Measured properties

composition	resistivity (lab-measured) [μΩ cm]
Zr (commercial purity, typical)	41
Ni0.9Mn0.1 (solid solution, 10 at.% solute, 273 K)	27.7
Mo2C (hexagonal, approximate, annealed at 2200 C for 4 h, along c)	41
Ag (fcc, conductivity, 273 K)	1.47
Pt (ideal resistivity, 250 K)	8.7
Be (polycrystal, 500 K)	9.9
Pt (ideal part, residual resistivity excluded, 273 K)	9.81
V (1073 K)	66
Al (polycrystal, conductivity, annealed, 99.97% pure, 293 K)	2.65
Cu0.228Pd0.772 (polycrystal, 273 K)	36.52
Na (366.6 K)	6.29
Ni0.77Fe0.23 (nominal 78Ni22Fe, taken as weight percent)	16